formula & method & bond length [Å] \\
\hline
Tb (P63/mmc, α, hcp (Mg type), mean over the 12 near neighbours, for Tb-Tb, 298 K) & experiment & 3.57 \\
CrCl2 (four short bonds of distorted octahedron, for Cr-Cl) & experiment & 2.39 \\